Measured properties

- Mn4B (orthorhombic): unit cell (lab-measured) a = 14.53 Å, b = 7.292 Å, c = 4.209 Å
- Mn0.975CoGe (P63/mmc, hexagonal Ni2In type, 298 K): unit cell (lab-measured) a = 4.083 Å, c = 5.31 Å
- HoVB4 (YCrB4 type, 298 K): unit cell (lab-measured) a = 5.968 Å
- Bi2O3 (β, tetragonal, 916 K): unit cell (lab-measured) a = 7.738 Å, c = 5.731 Å
- Th2Te3 (hexagonal, probably non-stoichiometric): unit cell (lab-measured) a = 12.49 Å, c = 4.354 Å
- ScNi2Si2 (tetragonal): unit cell (lab-measured) a = 3.806 Å, c = 9.579 Å
- MnI2 (P-3m1, CdI2 type): unit cell (lab-measured) a = 4.14 Å
- Nb3In (Pm-3n, β-W, synthesised at 40-70 kbar, 1100 C): unit cell (lab-measured) a = 5.303 Å